Experimental results

By experiment, one obtains for Ga0.965Mn0.035As (film, approximate value, MBE-grown 150 nm film) a Curie temperature of 70 K.

By experiment, one obtains for YbCu3Fe4O12 (perovskite, ferrimagnetic, approximate) a Curie temperature of 240 K.

By experiment, one obtains for Mn2Ge0.12Sb0.88 (approximate) a Curie temperature of 340 K.

By experiment, one obtains for ErTiO3 (ferrimagnetic, collinear) a Curie temperature of 41 K.